Table 9. Band-gap energy of some solids
Material	Eg (eV)
BiTeI	0.38
BiCuSeO	0.8